Cu (commercial purity) by measurement -> linear thermal expansion coefficient 16.7 10⁻⁶/K